Laboratory data

V5O9 (298 K) | measured | formation enthalpy -3380 kJ/mol
SnO2 | measured | formation enthalpy -578 kJ/mol